Values from experiment

AlI3 (298 K) by measurement -> formation enthalpy -74 kcal/mol
CoSn (298 K) by measurement -> formation enthalpy -7 kcal/mol